Researchers measured AsI3 (298 K) and found that its heat capacity is 105.77 J/(mol K).
When MgTi2O5 (298.15 K) is measured, the heat capacity is 147 J/(mol K).
When Sr (298 K) is measured, the heat capacity is 26.4 J/(mol K).
When AgCN (298 K) is measured, the heat capacity is 66.73 J/(mol K).
When Bi (rhombohedral, 298 K) is measured, the heat capacity is 25.1 J/(mol K).
Researchers measured ZnCO3 (R-3c, smithsonite, 298 K) and found that its heat capacity is 80.17 J/(mol K).
Researchers measured NiO (298 K) and found that its heat capacity is 44.31 J/(mol K).
When Sn (white, 293 K) is measured, the heat capacity is 26.9 J/(mol K).
Researchers measured HgCl2 and found that its heat capacity is 78.24 J/(mol K).
When SiC (high-purity semi-insulating, 300 K) is measured, the heat capacity is 28.6 J/(mol K).
When Ag2O (298.15 K) is measured, the heat capacity is 64.56 J/(mol K).
Researchers measured Ti (polycrystal, commercially pure, annealed, 273 to 373 K) and found that its heat capacity is 25.8 J/(mol K).
When Cu0.854Zn0.146 (red brass, 298 K) is measured, the heat capacity is 24 J/(mol K).
When Pb (face-centered cubic) is measured, the heat capacity is 26.9 J/(mol K).
Researchers measured Na0.99Ca0.01Al1.01Si2.99O8 (plagioclase, 273 K) and found that its heat capacity is 186 J/(mol K).
Researchers measured SiO2 (alpha-quartz, 298 K) and found that its heat capacity is 44.4 J/(mol K).
When KBr (from polynomial fit to data, 298.15 K) is measured, the heat capacity is 52.189 J/(mol K).
When U (298 K) is measured, the heat capacity is 27.49 J/(mol K).
Researchers measured MnTe (298 K) and found that its heat capacity is 72.3 J/(mol K).
Researchers measured W (mean over 0-100 C, 273 to 373 K) and found that its heat capacity is 23.9 J/(mol K).
When MgO (tabulated as constant-volume specific heat, 300 K) is measured, the heat capacity is 37.8 J/(mol K).
When Sn (white, mean over range, 273 to 373 K) is measured, the heat capacity is 26.82 J/(mol K).
Researchers measured SiO2 (amorphous, vitreous silica, 273 K) and found that its heat capacity is 42 J/(mol K).
When NbSe2 (298.15 K) is measured, the heat capacity is 73.52 J/(mol K).